| compound | shear modulus [GPa], lab-measured |
|---|---|
| PbTe (polycrystal, cubic, 293 K) | 22 |
| Ti | 44.13 |
| ZrSiO4 (zircon, metamict, metamict (radiation-damaged), Hill average from single-crystal elastic constants, 298 K) | 92.24 |
| NaBr (polycrystal, cubic, polycrystal average from single-crystal data, 293 K) | 11 |
| La (low reliability) | 14.7 |
| Sn | 16.5 |
| Al2O3 (α, long fibre, about 10 um diameter) | 150 |
| MgSiO3 (R-3, ilmenite structure, isotropic average, 298 K) | 132 |
| MgSiO3 (akimotoite) | 132 |
| BN (cubic, isotropic average) | 409 |
| Fe2O3 (hematite, 298 K) | 92.8 |
| NiCoCrFe (Fm-3m, fcc) | 90.8 |
| ThO2 (ceramic) | 88 |
| Ni (polycrystal, commercially pure nickel, grade Ni200, 573 K) | 73.8 |
| Te (hexagonal) | 16 |
| Fe2SiO4 (olivine, Hill average of single-crystal constants, 298 K) | 50.9 |
| CaFeSi2O6 (hedenbergite, isotropic average, 298 K) | 61 |
| MgSiO3 (enstatite (orthorhombic pyroxene), isotropic average, 298 K) | 75.7 |
| Li (sqrt(C44(C11-C12)/2) from single-crystal constants, 300 K) | 3.5 |
| NaF (Hill average of single-crystal elastic constants, 298 K) | 31.3 |
| Ge (polycrystal, isotropic aggregate average computed from measured single-crystal constants, 300 K) | 54.5 |
| Nb (bcc) | 37.5 |
| CaWO4 (tetragonal, Hill average of single-crystal elastic constants, 295 K) | 37.18 |
| Ni | 83 |
| Th | 27 |
| CaO (Fm-3m, B1) | 80.59 |
| SiO2 (quartz, 298 K) | 46.7 |
| Au | 27.6 |
| Fe (averaged experimental value referred to 0 K, 0 K) | 85.32 |
| Fe (bcc) | 84.8 |
| HfNiSn (polycrystal, half-Heusler, isotropic polycrystal, printed as c44) | 65.9 |
| BN (F-43m, zincblende) | 375 |